Values from experiment

Experiments find that Co0.9Al0.1 (Fm-3m, α (fcc)) has a Curie temperature of 800 °C.